[measured] NdPt2: Curie-Weiss temperature = 0 K
[measured] TlMnCl3 (powder, fit above 160 K): Curie-Weiss temperature = -231 K
[measured] DyP: Curie-Weiss temperature = 9 K
[measured] UPd2Al3 (high-temperature Curie-Weiss fit): Curie-Weiss temperature = -47 K
[measured] Cs2MnF5(H2O) (Curie-Weiss fit, high-temperature region): Curie-Weiss temperature = -360 K
[measured] CdCr2O4 (spinel): Curie-Weiss temperature = -88 K
[measured] XeMn2F10 (94 to 286 K): Curie-Weiss temperature = -10 K
[measured] CsCoCl3 (along c): Curie-Weiss temperature = -90 K
[measured] Co0.02Au0.98: Curie-Weiss temperature = -40 K
[measured] CuCr0.75Rh1.25Se4 (Fd-3m, spinel): Curie-Weiss temperature = 210 K
[measured] Tb (polycrystalline average): Curie-Weiss temperature = 232 K
[measured] Dy2(SO4)3 (293 to 673 K): Curie-Weiss temperature = -10.8 K